Values from experiment

compound, source, Vickers hardness [kgf/mm²]
W, experimental, 360
"Ta (Im-3m, bcc, annealed, 298 K)", experimental, 90
"TiC (fcc, 50 g load)", experimental, 3200
"Ta0.8975W0.1025 (polycrystal, annealed powder-metallurgy wire, 298 K)", experimental, 210
TaC (fcc metal lattice), experimental, 1550
B, experimental, 3400
Th (annealed), experimental, 37
"Nb (Im-3m, polycrystal, bcc, HV0.2, as-deposited CVD at 1150 C, 298 K)", experimental, 186
Al2O3 (corundum), experimental, 2080
"Ag (Fm-3m, fcc)", experimental, 26
"WC ((0001) face, hexagonal)", experimental, 2200
"AlN (ceramic, sintered)", experimental, 1230
"SiO2 ((1010) face, 500 g load, polished face, 10 um diagonal)", experimental, 1300
"Cu2O (cuprite, natural mineral, mean of reported values)", experimental, 204
"Pt0.848Ir0.152 (annealed, composition converted from wt%, 273.15 K)", experimental, 160
"Gd (P63/mmc, polycrystal, α, close-packed hexagonal)", experimental, 37
"Mn (I-43m, α)", experimental, 1000
CuAl2, experimental, 324
"Pt0.937Co0.063 (2 wt% solute, solution-treated and water-quenched)", experimental, 97
"MgSiO3 (perovskite, 298 K)", experimental, 1800
"Pt0.9127Sn0.0873 (polycrystal, solution treated)", experimental, 210
Au0.78Pt0.22In2, experimental, 139
Cr2N, experimental, 1570
"MgB2 (film, aerosol-deposited at room temperature, nanocrystalline)", experimental, 700